Measurements on Fe0.5Ni0.5Sb3 (Im-3, skutterudite, shorter edge of rectangular anion ring, for Sb-Sb, 298 K) yield a bond length of 2.9 Å. By experiment, one obtains for TlF3 (Pnma, YF3 type, average over 8 neighbours, for Tl-F) a bond length of 2.3 Å. By experiment, one obtains for CaCu2Ge2 (I4/mmm, ThCr2Si2 type, for Cu-Ge) a bond length of 2.5 Å. By experiment, one obtains for RuO2 (P42/mnm, rutile, metal-metal distance along rutile chain, for Ru-Ru) a bond length of 3.1 Å.